| composition | stacking-fault energy [J/m²], experimental |
|---|---|
| Si (Fd-3m, diamond, intrinsic) | 0.055 |
| Cu0.963Si0.037 (intrinsic fault, 298 K) | 0.025 |
| Cd (hcp) | 0.15 |
| Al (fcc) | 0.15 |
| Ag | 0.021 |
| Au | 0.032 |
| Zn | 0.14 |
| Cu0.9Zn0.1 (intrinsic fault, 298 K) | 0.035 |
| Cu2NiZn (fcc, node analysis with core parameter 0.5) | 0.029 |
| Cu0.945Al0.055 (intrinsic fault, 298 K) | 0.028 |
| MoSi2 ((110) face, superlattice intrinsic stacking fault, approximate, using calculated shear modulus 208 GPa) | 0.26 |
| Ni74.3Al24.7Ta1 (Pm-3m, L1_2, complex stacking fault (CSF)) | 0.25 |
| SiC (P63mc, 4H) | 0.014 |
| Al | 0.15 |
| Pt0.705Pd0.238Rh0.057 (15 wt% Pd, 3.5 wt% Rh) | 0.12 |
| Ti3Al (P63/mmc, α2, D0_19, superlattice intrinsic stacking fault, from dissociated dislocations) | 0.069 |
| TiAl (P4/mmm, L1_0, superlattice intrinsic stacking fault (SISF), analysed as cubic) | 0.06 |